{"formula": "H2 (P63/mmc, hcp, 75% ortho-H2, near zero pressure, elastic, 4.2 K)", "source": "experimental", "Debye temperature [K]": 111}
{"formula": "NaI (Fm-3m, NaCl structure, elastic, 298 K)", "source": "experimental", "Debye temperature [K]": 167}
{"formula": "Ho (value at 0 K, elastic)", "source": "experimental", "Debye temperature [K]": 190}
{"formula": "Ti0.75Nb0.25 (calorimetric)", "source": "experimental", "Debye temperature [K]": 252}
{"formula": "Ag (from fitting heat capacity at T to Debye function, calorimetric, 74.56 K)", "source": "experimental", "Debye temperature [K]": 217}
{"formula": "Yb (β, calorimetric, 0 K)", "source": "experimental", "Debye temperature [K]": 109}
{"formula": "Fe (calorimetric, 300 K)", "source": "experimental", "Debye temperature [K]": 425}
{"formula": "Mo2B (calorimetric)", "source": "experimental", "Debye temperature [K]": 478}
{"formula": "Pt (from specific heat between 1/3 and 2/3 of theta, calorimetric)", "source": "experimental", "Debye temperature [K]": 225}
{"formula": "La1.85Sr0.15CuO4 (calorimetric)", "source": "experimental", "Debye temperature [K]": 372}
{"formula": "CuGaS2 (I-42d, chalcopyrite, 0 K value, calorimetric)", "source": "experimental", "Debye temperature [K]": 356}
{"formula": "Np (low-temperature value)", "source": "experimental", "Debye temperature [K]": 188}
{"formula": "Al (from specific heat between 1/2 and 3/4 of the Debye temperature, calorimetric)", "source": "experimental", "Debye temperature [K]": 410}
{"formula": "Se (trigonal, measured at about half the Debye temperature)", "source": "experimental", "Debye temperature [K]": 151}
{"formula": "Hf0.5Zr0.5V2 (calorimetric)", "source": "experimental", "Debye temperature [K]": 197}
{"formula": "La", "source": "experimental", "Debye temperature [K]": 142.15}